By experiment, one obtains for InAs (F-43m, zincblende, low frequency) a static permittivity of 14.6.
By experiment, one obtains for K2Zn2(SO4)3 (polycrystal, langbeinite structure, 298 K) a static permittivity of 7.63.
By experiment, one obtains for CaMg(CO3)2 (R-3, dolomite, at 1 MHz) a static permittivity of 7.46.
By experiment, one obtains for NaCl (Fm-3m, rock salt, static or low frequency) a static permittivity of 6.29.
By experiment, one obtains for PbI2 (along c) a static permittivity of 9.3.
By experiment, one obtains for Si3N4 (ceramic) a static permittivity of 8.3.
By experiment, one obtains for GaPO4 (α, along a, 298 K) a static permittivity of 6.1.
Measurements on Pb0.988(Ti0.48Zr0.52)0.976Nb0.024O3 (ceramic, poled, perpendicular to poling axis, constant stress) yield a static permittivity of 1730.
Measurements on GaAs (F-43m, zincblende, low frequency) yield a static permittivity of 13.1.
Measurements on Pb0.92La0.08Zr0.7Ti0.3O3 (ceramic) yield a static permittivity of 5100.
By experiment, one obtains for Ba(Mg0.33Ta0.33Ti0.167W0.167)O3 (ceramic, at 6.5 GHz) a static permittivity of 19.7.
By experiment, one obtains for NaH3(SeO3)2 (eps11 component, approximate, 200 kHz, 273 K) a static permittivity of 75.
Measurements on KAlSi3O8 (microcline) yield a static permittivity of 5.6.
Measurements on Si3N4 (at 6 GHz) yield a static permittivity of 8.2.
Measurements on PbZr0.25Ti0.75O3 (film, sputtered film, at 1 kHz, 298 K) yield a static permittivity of 300.
Measurements on Ba8Nb4Ti3O24 (ceramic, at 5.6 GHz, sintered at 1400 C) yield a static permittivity of 45.3.